formula	electron mobility (experimental) [m²/(V s)]
InSb (approximate value)	7
Bi0.95Sb0.05 (1.2e+18 carriers per cm³, 0.01 at% Te doped, single-ellipsoid tensor component mu11, along a, 80 K)	15.5
Pb0.97Ge0.02Cr0.01Te (9.3e+18 carriers per cm³, n-type, Cr-doped, Hall, 4.2 K)	1.8
Bi0.95Sb0.05 (0.1 at% Te doped, single-ellipsoid tensor component mu11, along a, 80 K)	2.7
Hg0.72Cd0.28Te (film, 5e+16 carriers per cm³, n-type, In-doped epitaxial layer, low temperature (10-300 K study), Hall)	3.3
InSb (highest experimental value, Hall, 300 K)	8.2
Cd3As2 (2e+18 carriers per cm³, approximate, Hall, 300 K)	2
InAs (film, 2e+14 carriers per cm³, undoped epitaxial layer on n++-InAs, grown In-rich, acceptor-type defects, 77 K)	3.3
C (P63/mmc, 2.5e+18 carriers per cm³, graphite, majority electrons, in the basal plane, Hall, 77 K)	4.86
PbTe (4 K)	100
PbS (galena, intrinsic, approximate, 300 K)	0.06
InSb (film, 3.6e+15 carriers per cm³, MBE layer on GaAs, 5 um thick, low-temperature buffer, 77 K)	9.84
ZnS (P63mc, wurtzite, highest value, Hall, 300 K)	0.02
HgSe (5.6e+17 carriers per cm³, Hall, 300 K)	1.49
GaSb (298 K)	0.4
GaAs (film, n-type VPE, donors 4.31e14 cm-3, compensation 0.52, 78 K)	10